Experimental results

Nb (heat of sublimation at 300 K, 300 K) was studied experimentally, and its cohesive energy equals 7.5 eV per atom. Zn (heat of sublimation to atoms) was studied experimentally, and its cohesive energy equals 1.3 eV per atom. As measured, AlSb (F-43m, zincblende) is found to have a cohesive energy of 3.3 eV per atom. K was studied experimentally, and its cohesive energy equals 0.942 eV per atom. As measured, NaH is found to have a cohesive energy of 1.98 eV per atom. Gd (P63/mmc, hcp) was studied experimentally, and its cohesive energy equals 4.14 eV per atom. MgF2 was studied experimentally, and its cohesive energy equals 4.91 eV per atom. N2 (solid, heat of atomization at melting point) was studied experimentally, and its cohesive energy equals 4.9 eV per atom. As measured, I (enthalpy of atomization at 25 C, 298 K) is found to have a cohesive energy of 1.1 eV per atom. Pr (heat of sublimation at 298 K, 298 K) was studied experimentally, and its cohesive energy equals 3.71 eV per atom. As measured, Ge (heat of sublimation) is found to have a cohesive energy of 4.07 eV per atom. Au (heat of sublimation, 0 K) was studied experimentally, and its cohesive energy equals 3.9922 eV per atom.